{"formula": "Sr(Ni0.5W0.5)O3 (perovskite)", "source": "experimental", "Néel temperature [K]": 54}